Experimental results

Measurements on Nd2MgTiO6 (ceramic, at 10 GHz) yield a static permittivity of 23.
By experiment, one obtains for Al2O3 (ceramic, typical value for alumina ceramic) a static permittivity of 10.
Measurements on Y2BaCuO5 (ceramic, microwave frequency, CIP sample) yield a static permittivity of 8.3.
By experiment, one obtains for CaCoSi2O6 (ceramic, at 8-12 GHz, corrected for porosity) a static permittivity of 8.5.